formula, source, breakdown field [MV/cm]
"Si (low doping, below 1e15 cm-3)", measured, 0.37
ZrO2 (film), measured, 4
"Ge (approximate value, 298 K)", measured, 0.1
"Al2O3 (film, 100 Å thick plasma-grown film, probably partly sputtered)", measured, 6
"SiC (P63mc, 4H)", measured, 3
"Al2O3 (amorphous, film)", measured, 5
GaN, measured, 3.8
"TiO2 (typical commercial dielectric, 293 K)", measured, 0.06
"SiC (P63mc, 6H, approximate)", measured, 3.8
"SiO2 (amorphous, film)", measured, 3
GaAs (avalanche breakdown onset), measured, 0.4
"SiC (6H, at doping of 1e17 cm-3, 298 K)", measured, 3.2
KF, measured, 1.9
"C (Fd-3m, diamond, ac, type II)", measured, 10
"Ta2O5 (film, gaseously anodized)", measured, 1.6
"SiO2 (amorphous, film, deposited from silane)", measured, 5
"GaN (intrinsic material, 298 K)", measured, 3
"InAs (maximum reported value, 300 K)", measured, 0.04
HfO2 (film), measured, 4
"BeO (ceramic, AC, 298 K)", measured, 0.066
"LaScO3 (film, orthorhombic, epitaxial film)", measured, 0.6
GaAs, measured, 0.6
"SiO (amorphous, film, evaporated, 4500 A thick, maximum dielectric strength, 298 K)", measured, 2.95
Al2O3 (300 K), measured, 3
"Al2O3 (ceramic, 99.5% pure, RMS at 60 Hz)", measured, 0.095
"HfO2 (film, 50 nm ALD film on copper, approximate)", measured, 4
"Ta2O5 (film, anodic 2200 A film, evaporated Cd counterelectrode, onset of current increase)", measured, 3.22
"BeO (ceramic, substrate ceramic)", measured, 0.26
Si (300 K), measured, 0.25
"La2Be2O5 (at 1060 nm, Nd-doped; optical breakdown, 30 ps Nd:YAG laser pulses)", measured, 15.6
"Al2O3 (film, ALD film, 50-60 Å thick)", measured, 10
"Si3N4 (amorphous, film, deposited at 380 C, contains hydrogen (Si-H 12-16%, N-H 2-7%))", measured, 4